According to lab measurements, Sr2RuO4 (layered perovskite) has a superconducting temperature of 1.5 K. According to lab measurements, CaLa0.7Pr0.3BaCu3O7 (polycrystal, tetragonal, diamagnetic transition) has a superconducting temperature of 40 K. According to lab measurements, Si0.92B0.08 (film, boron-doped silicon, gas immersion laser doping) has a superconducting temperature of 0.6 K. According to lab measurements, Nb0.25Ti0.65Hf0.1 (Im-3m, polycrystal, bcc, cold-worked wire, quenched from 1100 C) has a superconducting temperature of 6.8 K.